{"formula": "SiO2 (amorphous, film, PECVD oxide, Cu ions, field 1.0 MV/cm, for Cu)", "source": "experimental", "activation energy of diffusion [eV]": 1.13}
{"formula": "Ag (dilute, for Au, 923 to 1233 K)", "source": "experimental", "activation energy of diffusion [eV]": 1.99}
{"formula": "GaAs (doubly charged vacancy term, scales as (n/ni)^2, value at n = ni, for Si)", "source": "experimental", "activation energy of diffusion [eV]": 3.3}
{"formula": "InSb (self-diffusion, shallow part of profile, for In)", "source": "experimental", "activation energy of diffusion [eV]": 4.3}
{"formula": "Si (ion-implanted electrically active Na, p-type Si, for Na, 923 to 1173 K)", "source": "experimental", "activation energy of diffusion [eV]": 1.27}
{"formula": "Nb2O5 (film, γ, for O, 813 to 1113 K)", "source": "experimental", "activation energy of diffusion [eV]": 1.85}
{"formula": "Fe (Fm-3m, γ, fcc, interstitial impurity, for C)", "source": "experimental", "activation energy of diffusion [eV]": 1.6}
{"formula": "V2O5 (for O, 833 to 923 K)", "source": "experimental", "activation energy of diffusion [eV]": 2.65}
{"formula": "Cu (for Al)", "source": "experimental", "activation energy of diffusion [eV]": 1.7129}
{"formula": "W (for U)", "source": "experimental", "activation energy of diffusion [eV]": 4.3}
{"formula": "Si (intrinsic diffusion conditions, for Al)", "source": "experimental", "activation energy of diffusion [eV]": 3.47}
{"formula": "GaAs (apparent activation energy, for Cd)", "source": "experimental", "activation energy of diffusion [eV]": 2.43}
{"formula": "Si (for Au)", "source": "experimental", "activation energy of diffusion [eV]": 2.4}
{"formula": "Si (for Tm, 1373 to 1553 K)", "source": "experimental", "activation energy of diffusion [eV]": 3}
{"formula": "Cu (single straight-line fit of several data sets, for Cu)", "source": "experimental", "activation energy of diffusion [eV]": 2.125}
{"formula": "ZnO (interstitial (nonaligned) In, ion implanted, for In, along c, 1123 to 1323 K)", "source": "experimental", "activation energy of diffusion [eV]": 1.78}